Laboratory data

Measurements on CuCr2Se3.2Br0.8 (at 10 kOe, 4 K) yield a saturation moment per atom of 0.739 μB.

By experiment, one obtains for Fe3Ge (P63/mmc, hexagonal D0_19 (ε), 0 K) a saturation moment per atom of 1.65 μB.

Measurements on Ni0.9443Zn0.0557 (extrapolated to 0 K) yield a saturation moment per atom of 0.48 μB.

By experiment, one obtains for Lu2Co12P7 a saturation moment per atom of 0.19 μB.

Measurements on PbFe12O19 (hexaferrite) yield a saturation moment per atom of 0.613 μB.

By experiment, one obtains for MnBi (P63/mmc, NiAs type, low-temperature phase) a saturation moment per atom of 1.92 μB.

By experiment, one obtains for Mn0.28Pt0.72 (polycrystal, per Mn, in 2 T field, arc-melted, 298 K) a saturation moment per atom of 0.84 μB.

By experiment, one obtains for Fe2B (I4/mcm, Al2Cu type) a saturation moment per atom of 1.28 μB.

By experiment, one obtains for Fe3P (I-4, Ni3P type) a saturation moment per atom of 1.38 μB.

Measurements on UAsTe (I4/mmm, UGeTe type, along c) yield a saturation moment per atom of 0.43 μB.

Measurements on Fe0.6Ni0.4 yield a saturation moment per atom of 1.82 μB.

By experiment, one obtains for CoFe (Pm-3m, CsCl type (B2), atomically ordered) a saturation moment per atom of 2.35 μB.